compound & method & second-harmonic coefficient [pm/V] \\
\hline
LiNbO3 (at 1060 nm, d33, congruent melt, Li/Nb = 0.946) & experiment & -27.2 \\
BaTiO3 (at 1064.2 nm, tetragonal, d31) & experiment & 15.7 \\
SiO2 (at 1064 nm, α-quartz, d11) & experiment & 0.3 \\
KNbO3 (at 1064 nm, d15, sign disputed) & experiment & -12.4 \\
PbTiO3 (at 1064 nm, d31, 4mm phase) & experiment & 37.6 \\
K2La(NO3)5(H2O)2 (at 1064 nm, orthorhombic, d33) & experiment & 0.13 \\
LiTaO3 (at 1064 nm, trigonal, d31, congruent) & experiment & 0.85 \\
Tl3AsSe3 (d+, effective combination, not a single component) & experiment & 40 \\